Measurements on Al3Ni (whisker, along its axis, median) yield a Young's modulus of 138 GPa. Measurements on Pb(NbO3)2 (ceramic, poled) yield a Young's modulus of 29 GPa.